Experimental results

## CuCl (at 1550 nm)
Measured results
refractive index: 1.9

## NH4H2PO4 (n_infinity, electronic long-wavelength limit, in the basal plane)
Measured results
refractive index: 1.5

## LiF (at 10600 nm, 298 K)
Measured results
refractive index: 1

## PbMoO4 (at 633 nm, tetragonal, along c)
Measured results
refractive index: 2.2

## La2O3 (film, visible, wavelength not stated; laser-assisted deposition)
Measured results
refractive index: 1.7

## CaF2 (Fm-3m, at 396 nm, fluorite, 291 K)
Measured results
refractive index: 1.4

## NH4Al(SO4)2(H2O)12 (Pa-3, at 589 nm, tschermigite)
Measured results
refractive index: 1.5

## SrTiO3 (at 632.8 nm, perovskite, 4.2 to 300 K)
Measured results
refractive index: 2.4

## MgF2 (visible spectrum)
Measured results
refractive index: 1.4

## Ca5Si6O18H2(H2O)4 (at 589 nm, tobermorite)
Measured results
refractive index: 1.6

## MnOOH (at 589 nm, manganite (γ), greatest principal value)
Measured results
refractive index: 2.5

## MgSO4(H2O)7 (at 589 nm, greatest principal value, 293 K)
Measured results
refractive index: 1.5

## SiO2 (amorphous, at 193 nm, fused silica)
Measured results
refractive index: 1.6

## BeF2 (amorphous, at 589.3 nm)
Measured results
refractive index: 1.3

## MgAl2O4 (spinel, gemstone)
Measured results
refractive index: 1.7

## Rb (at 250 nm)
Measured results
refractive index: 1

## SiO2 (at 589 nm, cristobalite (low, tetragonal), in the basal plane)
Measured results
refractive index: 1.5

## KAl2(AlSi3O10)(OH)2 (at 589 nm, muscovite, natural pink muscovite, minor Fe, Mn, Li, Rb, F, middle principal value)
Measured results
refractive index: 1.6

## KSCN (Pbcm, at 589 nm, orthorhombic, middle principal value)
Measured results
refractive index: 1.7

## CsFe(SO4)2(H2O)12 (at 718 nm, alum, relative to air, 293 to 297 K)
Measured results
refractive index: 1.5

## Na2SO4 (at 589 nm, middle principal value)
Measured results
refractive index: 1.5

## K2ZrSi6O15 (P-1, at 589 nm, dalyite, greatest principal value)
Measured results
refractive index: 1.6

## SrCl2(H2O)2 (C2/c, at 589 nm, monoclinic, greatest principal value)
Measured results
refractive index: 1.6

## Ca(NH2SO3)2(H2O)3 (at 589 nm, least principal value)
Measured results
refractive index: 1.5

## SiC (α)
Measured results
refractive index: 2.7

## (ZrO2)0.83(Y2O3)0.17 (at 632.8 nm, cubic)
Measured results
refractive index: 2.1

## KCl (at 486.1 nm, sylvite)
Measured results
refractive index: 1.5

## Na2Cu(CO3)2(H2O)3 (at 589 nm, chalconatronite, greatest principal value)
Measured results
refractive index: 1.6

## Au (at 10000 nm)
Measured results
refractive index: 7.6

## Cu (at 600 nm, bulk)
Measured results
refractive index: 0.15

## AgBr (bromirite)
Measured results
refractive index: 2.3

## GaP (F-43m, zincblende, about 540-590 nm where possible)
Measured results
refractive index: 3.5